Laboratory data

- Bi3TaO7 (powder): unit cell (lab-measured) a = 5.471 Å
- Ti (bcc (β)): unit cell (lab-measured) a = 3.33 Å
- (NH4)2WO3Cl4 (powder, cubic): unit cell (lab-measured) a = 9.78 Å
- NaBF3(OH) (hexagonal): unit cell (lab-measured) a = 8.084 Å, c = 7.958 Å
- C (graphite, 373 K): unit cell (lab-measured) a = 2.456 Å, c = 6.711 Å
- PdSe2 (orthorhombic): unit cell (lab-measured) a = 5.74 Å, b = 5.87 Å, c = 7.69 Å
- ZnS (F-43m, zincblende, 300 K): unit cell (lab-measured) a = 5.408 Å
- Al2Ca3(SiO4)3 (Ia-3d, grossular): unit cell (lab-measured) a = 11.89 Å
- Li2VOP2O7: unit cell (lab-measured) a = 7.467 Å, b = 12.442 Å, c = 6.21 Å
- MnCoSi (P63/mmc, hexagonal Ni2In type, 1273 K): unit cell (lab-measured) a = 4.03 Å, c = 5.29 Å
- TmNiGe (TiNiSi type): unit cell (lab-measured) a = 6.79 Å, b = 4.183 Å, c = 7.235 Å
- TmOI (P4/nmm, powder, PbFCl type): unit cell (lab-measured) a = 3.887 Å, c = 9.166 Å
- TmBa2Cu3O7 (123, O7-delta): unit cell (lab-measured) c = 11.666 Å
- KAl3Si3O10(OH)2 (muscovite): unit cell (lab-measured) b = 9.018 Å
- CaC2 (CaC2-III, monoclinic): unit cell (lab-measured) a = 8.36 Å, b = 4.2 Å, c = 11.25 Å
- As2Se3: unit cell (lab-measured) a = 12.053 Å, b = 9.89 Å, c = 4.277 Å